Experimental results

Experiment gives TaBr5 (298 K) a heat capacity of 37.216 cal/(mol K).

Experiments find that GdI3 (298 K) has a heat capacity of 23.702 cal/(mol K).

Experiments find that Ce2(SO4)3 (mean over range, 273 to 373 K) has a heat capacity of 66.4 cal/(mol K).

Experiment gives Er2(SO4)3(H2O)8 (mean over 273-373 K, 273 to 373 K) a heat capacity of 138.6 cal/(mol K).

Experiment gives PbF2 (β, 298 K) a heat capacity of 17.75 cal/(mol K).

Experiment gives Ag (tabulated as Cv, said usable as Cp, 300 K) a heat capacity of 6.1 cal/(mol K).

Experiments find that Re (P63/mmc, hcp) has a heat capacity of 6.14 cal/(mol K).

Experiment gives FeSO4(H2O)7 (291 to 319 K) a heat capacity of 96 cal/(mol K).

Experiment gives MgSO4(H2O)7 (282 K) a heat capacity of 88.97 cal/(mol K).

Experiments find that PdTe2 (298 K) has a heat capacity of 18.31 cal/(mol K).

Experiment gives Ni (298 K) a heat capacity of 6.235 cal/(mol K).

Experiments find that Na2TiO3 (SOL-A, 298 K) has a heat capacity of 31.36 cal/(mol K).

Experiments find that SnTe (Fm-3m, NaCl type, 300 K) has a heat capacity of 12 cal/(mol K).

Experiments find that Na5P3O10 (form II, 298 K) has a heat capacity of 77.72 cal/(mol K).

Experiments find that Tm (hcp, 298 K) has a heat capacity of 6.46 cal/(mol K).

Experiments find that Ag1.64Te (298 K) has a heat capacity of 18.385 cal/(mol K).

Experiment gives As2S3 (mean over range, 293 to 373 K) a heat capacity of 25.8 cal/(mol K).

Experiments find that NH2OH(HCl) (solid, 298 K) has a heat capacity of 22.2 cal/(mol K).

Experiments find that CdTe (298 K) has a heat capacity of 11.92 cal/(mol K).

Experiment gives Ca2P2O7 (β, 298 K) a heat capacity of 44.89 cal/(mol K).

Experiments find that Cr2N has a heat capacity of 15.79 cal/(mol K).

Experiments find that CsCl (298 K) has a heat capacity of 12.53 cal/(mol K).

Experiments find that Lu (298.15 K) has a heat capacity of 6.4 cal/(mol K).

Experiments find that Fe3O4 (magnetite, 298 K) has a heat capacity of 36.3 cal/(mol K).